Measured properties

Q: What heat capacity has been measured for SiC (298 K)?
A: 27 J/(mol K).

Q: What heat capacity has been measured for Pd (mean over range, 273 to 373 K)?
A: 26 J/(mol K).